Values from experiment

According to lab measurements, V2TiO5 (at 650 nm, berdesinskiite, lower value of bireflectance pair) has a reflectance of 20.6 %.
According to lab measurements, Ag (at 700 nm) has a reflectance of 94.5 %.
In the laboratory, FeAs2 (at 600 nm, löllingite, maximum) shows a reflectance of 54 %.
In the laboratory, Ag (red light, exact wavelength not stated; polished surface) shows a reflectance of 93.5 %.
According to lab measurements, SiO2 (amorphous, at 589.3 nm, fused silica, 293 K) has a reflectance of 3.5 %.
In the laboratory, Fe7S8 (at 589 nm, pyrrhotite, monoclinic, R_e, higher principal reflectance) shows a reflectance of 41.6 %.
According to lab measurements, CaWO4 (I41/a, at 600 nm, scheelite) has a reflectance of 11 %.
According to lab measurements, Lu (at 1200 nm, smooth surface, 298 K) has a reflectance of 71 %.